Experimental results

By experiment, one obtains for CdTe (zincblende, for Cd-Te, 298 K) a bond length of 2.807 Å. Measurements on Cs2CuCl4 (Pnma, longer of two Cu-Cl distances, for Cu-Cl) yield a bond length of 2.25 Å. By experiment, one obtains for Sc3FeC4 (for C-C) a bond length of 1.4498 Å. Measurements on LaRe2Si2 (Imma, for Re-Re) yield a bond length of 2.59 Å. Measurements on Sm (R-3m, α, for Sm-Sm, 293 K) yield a bond length of 3.607 Å. By experiment, one obtains for GeO2 (cristobalite, for Ge-O) a bond length of 1.75 Å. By experiment, one obtains for Bi4In2Pb4S13 (shortest, tetrahedral In site, for In-S) a bond length of 2.417 Å. Measurements on CsHSeO4 (mean, O is hydrogen-bond acceptor, for Se-O) yield a bond length of 1.623 Å.